Values from experiment

composition, source, superconducting temperature [K]
YBa2(Cu0.96Fe0.04)3O6.8, lab-measured, 76.1
LaN, lab-measured, 1.35
Cr0.80Os0.20 (bcc), lab-measured, 2.5
NaC2 (graphite intercalation compound), lab-measured, 5
Mo0.2Re0.2Ru0.2Rh0.2Pd0.2 (hcp), lab-measured, 1.38
"Ta (film, vapour-quenched disordered film, not bulk)", lab-measured, 2
"Ti0.6019Mo0.3981 (Im-3m, polycrystal, β, quenched from 1300 °C)", lab-measured, 2.79
"MgB2 (pure, undoped)", lab-measured, 39
NiBi, lab-measured, 4.25
Fe0.05Ni0.05Zr0.9 (approximate value), lab-measured, 3.9
Li0.06ZrNCl (maximum Tc versus Li doping), lab-measured, 15.2
"Y0.75Ca0.25Ba2Cu2.85Ni0.15O7 (ceramic, nominal composition, oxygen content 7-delta)", lab-measured, 75.1